Reported measurements

| composition | magnetic order, lab-measured |
|---|---|
| Pb(Fe0.5Nb0.5)O3 (with weak ferromagnetism at low temperature) | antiferromagnetic |
| USb2 (+--+ sheet sequence, moments along c, 78 K) | antiferromagnetic |
| YCrO3 (powder, orthorhombic) | antiferromagnetic |
| UAsSe (P4/nmm, PbFCl type) | ferromagnetic |
| CrSBr (layered A-type order) | antiferromagnetic |
| GdCd6 | antiferromagnetic |
| YMn2Si2 (Mn moments) | antiferromagnetic |
| UNiSn (powder, cubic, type-I, single k) | antiferromagnetic |
| RuMnGa (F-43m, C1_b half-Heusler) | ferromagnetic |
| HoCoAl (P63/mmc, MgZn2 type) | ferromagnetic |
| Eu (bcc, helical) | antiferromagnetic |
| Ca0.83CuO2 (polycrystal) | antiferromagnetic |
| ErZn (Pm-3m, CsCl type) | ferromagnetic |
| Pr0.5Sr0.5MnO3 (below Neel temperature, ferromagnetic metal above it) | antiferromagnetic |
| WV2O6 (P42/mnm, powder, trirutile) | antiferromagnetic |
| Ca2Mn3O8 (C2/m, powder) | antiferromagnetic |
| CePdAl | antiferromagnetic |
| Eu2SiO4 (orthorhombic) | ferromagnetic |
| Nd0.25La0.25Ca0.5MnO3 (metallic, reentrant transition near 150 K) | ferromagnetic |
| V2O3 (low-temperature monoclinic insulating phase) | antiferromagnetic |
| Nd0.5Sr0.5MnO3 (CE-type, charge ordered, below about 158 K) | antiferromagnetic |
| NpOs2 | ferromagnetic |
| MnRh (Pm-3m) | antiferromagnetic |
| FeSO4 (γ) | ferromagnetic |